Values from experiment

## CdTe (film, n-type, (100) epitaxial layer, approximate, with Au)
Experimental results
Schottky barrier for electrons: 0.75 eV

## Cs2O (film, approximate, varies with excess Cs and interface, with Ag)
Experimental results
Schottky barrier for electrons: 1 eV

## ZnO ((0001) face, n-type, Zn-terminated, sulfide-treated surface, ideality factor 1.51, with Pt)
Experimental results
Schottky barrier for electrons: 0.79 eV

## GaAs ((100) face, thin native oxide at interface, with W)
Experimental results
Schottky barrier for electrons: 0.65 eV

## GaAs (film, 1e+16 carriers per cm³, MOCVD-grown GaAs, metal deposited in UHV, with Pt)
Experimental results
Schottky barrier for electrons: 0.99 eV

## GaP (chemically prepared surface, with Pt, 298 K)
Experimental results
Schottky barrier for electrons: 1.45 eV

## SiC (P63mc, 6H, n-type, with W, 445 K)
Experimental results
Schottky barrier for electrons: 0.84 eV

## Si ((111) face, type-A epitaxial NiSi2, same orientation as substrate, with NiSi2)
Experimental results
Schottky barrier for electrons: 0.65 eV

## GaAs (film, (100) face, 5e+16 carriers per cm³, n-type, clean interface, MBE layer, with Al)
Experimental results
Schottky barrier for electrons: 0.77 eV

## In0.52(Al0.9Ga0.1)0.48As (film, with Al)
Experimental results
Schottky barrier for electrons: 0.54 eV

## Si (with Au, 300 K)
Experimental results
Schottky barrier for electrons: 0.81 eV

## GaN (n-type, chemically cleaned, air-exposed, with Pd)
Experimental results
Schottky barrier for electrons: 0.91 eV

## Si (n-type, with Pd2Si)
Experimental results
Schottky barrier for electrons: 0.75 eV

## GaN (film, 7.1e+15 carriers per cm³, n-type, 50 um diode, ideality factor 1.00, with Ni)
Experimental results
Schottky barrier for electrons: 0.91 eV

## Si (n-type; average where reported values spread, with Au, 300 K)
Experimental results
Schottky barrier for electrons: 0.83 eV

## Si ((111) face, n-type, dc sputtered Mo, near-ideal diode, with Mo)
Experimental results
Schottky barrier for electrons: 0.74 eV

## GaAs (after furnace anneal, reacted interface, ideality factor 1.21, with TiSi1.4)
Experimental results
Schottky barrier for electrons: 0.82 eV

## Si (n-type, with Pd)
Experimental results
Schottky barrier for electrons: 0.77 eV

## SiC (film, 4H, n-type epilayer, with Ir)
Experimental results
Schottky barrier for electrons: 1.35 eV

## GaAs ((110) face, n-type, air-exposed cleaved surface, unannealed, with Au, C-V)
Experimental results
Schottky barrier for electrons: 0.94 eV

## Si (n-type, 5e16 cm-3 donors, approximate, with Al)
Experimental results
Schottky barrier for electrons: 0.6 eV

## Si (with ZrSi2)
Experimental results
Schottky barrier for electrons: 0.55 eV

## HfO2 (film, passive film grown on the metal, in electrolyte, with Hf)
Experimental results
Schottky barrier for electrons: 2.15 eV

## Si ((111) face, type A epitaxial interface (silicide aligned with Si lattice), with NiSi2)
Experimental results
Schottky barrier for electrons: 0.62 eV

## SiC (P63mc, (0001) face, 4H, n-type, annealed 500 C 30 min, ideality 1.10, with TiW)
Experimental results
Schottky barrier for electrons: 1.18 eV

## SiC (P63mc, (0001) face, 6H, n-type, Si-face, contact annealed at 400 C, with Ti)
Experimental results
Schottky barrier for electrons: 0.97 eV

## Si ((100) face, n-type, with GdSi2)
Experimental results
Schottky barrier for electrons: 0.39 eV

## GaAs (as deposited, unannealed, approximate value, with Au)
Experimental results
Schottky barrier for electrons: 0.9 eV

## CdS (chemically prepared surface, with Pd, 298 K)
Experimental results
Schottky barrier for electrons: 0.61 eV

## GaAs (n-type, NH4OH:H2O2:H2O etched (residual oxide 8-10 A), contact annealed at 350 C, with Al)
Experimental results
Schottky barrier for electrons: 0.88 eV

## Si ((110) face, n-type, epitaxial (110), 7-fold {111}A interface, with NiSi2)
Experimental results
Schottky barrier for electrons: 0.65 eV

## ZnO ((0001) face, Zn-terminated, n-type, with Ag)
Experimental results
Schottky barrier for electrons: 0.99 eV